Q: What standard entropy has been measured for PbSO4 (298 K)?
A: 148.5 J/(mol K).

Q: What standard entropy has been measured for FeSe2 (298 K)?
A: 86.82 J/(mol K).

Q: What standard entropy has been measured for Nd2O3 (α, 298 K)?
A: 154.39 J/(mol K).

Task: give the experimental result for ZnS (298.15 K).
Answer: standard entropy 57.656 J/(mol K)

Task: give the experimental result for AuSn (298 K).
Answer: standard entropy 93.7 J/(mol K)

Task: give the experimental result for WCl4 (298 K).
Answer: standard entropy 192 J/(mol K)

Task: give the experimental result for VCl2 (298 K).
Answer: standard entropy 97 J/(mol K)

Q: What standard entropy has been measured for Ca4Al2(CO3)0.5(OH)13(H2O)5.5 (AFm, 298 K)?
A: 713 J/(mol K).